What is the energy gap of SrCu2O2? It is 3.3 eV.

With an energy gap of about 1.05 eV, Ag3CuS2 is a semiconductor.